Values from experiment

In the laboratory, TiO2 (P42/mnm, rutile, polarised [010], from elastic constants and density, along [100]) shows a transverse speed of sound of 6756 m/s.